Values from experiment

| composition | refractive index, lab-measured |
|---|---|
| GeO2 (at 589 nm, crystalline, 6-coordinated Ge, mean over crystal directions if anisotropic) | 2.016 |
| Mn (at 582 nm) | 2.47 |
| BiVO4 (at 671 nm, pucherite, orthorhombic, lithium line, greatest principal value) | 2.51 |
| CaAl2Si2O8 (at 589 nm, anorthite, least principal value) | 1.57 |